Measured properties

Q: What defect level below the conduction band has been measured for Si (donor, dilute sulfur doping, for S)?
A: 0.3 eV.

Q: What defect level below the conduction band has been measured for Si (level E81, fast-diffusing, for Hf)?
A: 0.15 eV.

Q: What defect level below the conduction band has been measured for GaAs (donor, for Te)?
A: 0.0058 eV.

Q: What defect level below the conduction band has been measured for Si (substitutional Pt, for Pt)?
A: 0.23 eV.

Q: What defect level below the conduction band has been measured for Si (literature value, not reproduced for grown-in Cr, for Cr)?
A: 0.23 eV.

Q: What defect level below the conduction band has been measured for GaAs (+/++ transition, E4 trap, apparent activation energy, suggested identity, for As antisite-As vacancy complex)?
A: 0.76 eV.

Task: give the experimental result for CdSe (film, donor, at film surface, for Se vacancy).
Answer: defect level below the conduction band 0.14 eV

Task: give the experimental result for Si (acceptor, irradiated bulk Si, for C interstitial).
Answer: defect level below the conduction band 0.1 eV

Task: give the experimental result for GaAs (simple donor, ionization energy, for Sn).
Answer: defect level below the conduction band 0.006 eV

Q: What defect level below the conduction band has been measured for Si (for CoHx complex)?
A: 0.4 eV.

Task: give the experimental result for Si (for Ti-H complex).
Answer: defect level below the conduction band 0.55 eV

Q: What defect level below the conduction band has been measured for GaAs (shallow donor, Ga site, for Ge)?
A: 0.006 eV.

Q: What defect level below the conduction band has been measured for GaAs (electron trap ED1, plastically deformed, n-type, for dislocation)?
A: 0.68 eV.

Task: give the experimental result for Si0.7Ge0.3 (film, relaxed epilayer, n-type P-doped, apparent activation energy, for P-vacancy pair).
Answer: defect level below the conduction band 0.49 eV

Task: give the experimental result for Si (labelled D (electron trap), implanted impurity, for Cu).
Answer: defect level below the conduction band 0.28 eV

Task: give the experimental result for Si0.975Ge0.025 (double negative charge state, n-type, proton irradiated, for Ge-vacancy pair).
Answer: defect level below the conduction band 0.29 eV

Task: give the experimental result for GaN (film, optical threshold, n-type m-plane, tentative assignment to C, for C).
Answer: defect level below the conduction band 3.3 eV

Task: give the experimental result for Si (trap E260, apparent activation energy, for TiH3 complex).
Answer: defect level below the conduction band 0.55 eV

Task: give the experimental result for Si (double donor, Te+ (singly ionised), substitutional, for Te).
Answer: defect level below the conduction band 0.4 eV

Task: give the experimental result for CdF2 (Fm-3m, fluorite, donor, Sm on Cd site, for Sm).
Answer: defect level below the conduction band 0.085 eV

Q: What defect level below the conduction band has been measured for CdTe (donor, listed as Cd_i+, for Cd interstitial)?
A: 0.02 eV.

Q: What defect level below the conduction band has been measured for GaP (donor, for O)?
A: 0.896 eV.

Task: give the experimental result for Ga2O3 (acceptor (0/-), Fe3+/Fe2+, Ga(II) site, for Fe).
Answer: defect level below the conduction band 0.8 eV

Task: give the experimental result for Si (for TiH complex).
Answer: defect level below the conduction band 0.57 eV